Measured properties

- NaI (298.16 K): formation enthalpy (experimental) -288 kJ/mol
- MnO2 (298 K): formation enthalpy (experimental) -520.1 kJ/mol
- Fe2ZnO4 (cubic): formation enthalpy (experimental) -1171 kJ/mol
- ZrC (298 K): formation enthalpy (experimental) -207 kJ/mol
- RbClO4 (orthorhombic, 298 K): formation enthalpy (experimental) -434.6 kJ/mol
- MnSiO3 (triclinic, 298 K): formation enthalpy (experimental) -1320 kJ/mol
- Rb2S: formation enthalpy (experimental) -360.7 kJ/mol
- Mg3N2 (cubic, 298 K): formation enthalpy (experimental) -461.5 kJ/mol
- Co2C (298 K): formation enthalpy (experimental) 16.72 kJ/mol
- ReBr3: formation enthalpy (experimental) -167 kJ/mol
- AlCl3 (298 K): formation enthalpy (experimental) -694 kJ/mol
- NiO (Fm-3m, rock salt): formation enthalpy (experimental) -240 kJ/mol
- BiCl3 (298.15 K): formation enthalpy (experimental) -379.02 kJ/mol
- PuF3: formation enthalpy (experimental) -1552 kJ/mol
- CsClO4 (orthorhombic, 298 K): formation enthalpy (experimental) -434.6 kJ/mol
- V2O3: formation enthalpy (experimental) -1228 kJ/mol